Fe0.3105Ni0.6895 (300 K) by measurement -> resistivity 17.7 μΩ cm
Ir by measurement -> resistivity 5.5 μΩ cm
Au (800 K) by measurement -> resistivity 6.81 μΩ cm
Ga (orthorhombic, along a, 293 K) by measurement -> resistivity 17.4 μΩ cm
Cu (conductivity, 273 K) by measurement -> resistivity 1.54 μΩ cm
Ni0.716Cu0.284 (fcc solid solution) by measurement -> resistivity 48.2 μΩ cm
Au (electrical conductivity) by measurement -> resistivity 2.2 μΩ cm
Sm (approximate value) by measurement -> resistivity 90 μΩ cm
Sn (β (white tin), 293 K) by measurement -> resistivity 12.6 μΩ cm
Li0.234Cd0.766 (printed value is electrical conductivity, 323 K) by measurement -> resistivity 11 μΩ cm
ThS (293 K) by measurement -> resistivity 20 μΩ cm
Ni (fcc, commercial purity, 298 K) by measurement -> resistivity 7.8 μΩ cm
Cu (film, electroplated, 100 um thick, 298 K) by measurement -> resistivity 1.74 μΩ cm
Ga (orthorhombic, principal component rho33, 298 K) by measurement -> resistivity 8.1 μΩ cm
Al (polycrystal, conductivity, >99.5% pure, annealed, 298 K) by measurement -> resistivity 2.78 μΩ cm
Tl (ideal, residual resistivity subtracted, 273 K) by measurement -> resistivity 15 μΩ cm